Mn2O3 (cubic, 298 K) | measured | formation enthalpy -958 kJ/mol
Ni0.9Pt0.1 (solid solution from solid elements, 298 K) | measured | formation enthalpy -2.72 kJ/mol
MnS (Fm-3m, α (alabandite), 298.15 K) | measured | formation enthalpy -205 kJ/mol
CuI (298.15 K) | measured | formation enthalpy -67.8 kJ/mol
Cu3P (Cu3As type, hexagonal, from red phosphorus) | measured | formation enthalpy -138.9 kJ/mol
Ca3(AsO4)2 (298 K) | measured | formation enthalpy -3330.5 kJ/mol
Cr3C2 (orthorhombic, 298 K) | measured | formation enthalpy -88.8 kJ/mol
Al0.1Cu0.9 ((Cu) solid solution, 298 K) | measured | formation enthalpy -7.64 kJ/mol
CoF3 (298.15 K) | measured | formation enthalpy -790.36 kJ/mol
CaSO4 (298 K) | measured | formation enthalpy -1418 kJ/mol
Cu2S (298 K) | measured | formation enthalpy -82 kJ/mol
MgBr2 | measured | formation enthalpy -509 kJ/mol
CsBr (Pm-3m, CsCl type, 298 K) | measured | formation enthalpy -408.8 kJ/mol
LiNO3 (298 K) | measured | formation enthalpy -482.2 kJ/mol
CdSnAs2 | measured | formation enthalpy -60.7 kJ/mol
Ag2Se (α, third law, from vapour pressures at 1070-1170 K, 298 K) | measured | formation enthalpy -40.9 kJ/mol
Sb2(SO4)3 (P21/c, 298 K) | measured | formation enthalpy -2402.5 kJ/mol
MgSe (Fm-3m, NaCl type (B1), 298 K) | measured | formation enthalpy -272 kJ/mol
CaI2 (298 K) | measured | formation enthalpy -535 kJ/mol
LiCl (Fm-3m, B1, 298.15 K) | measured | formation enthalpy -408.27 kJ/mol
LiOH (298 K) | measured | formation enthalpy -487.23 kJ/mol
Mn3O4 (298 K) | measured | formation enthalpy -1386.6 kJ/mol
BeSeO4(H2O)4 (298.15 K) | measured | formation enthalpy -2112.9 kJ/mol
NiTiO3 (298 K) | measured | formation enthalpy -1201 kJ/mol